Laboratory data

| formula | density [g/cm³], measured |
|---|---|
| TiBr3 (293 K) | 4.2 |